Measured properties

When As (rhombohedral) is measured, the Debye temperature is 282 K.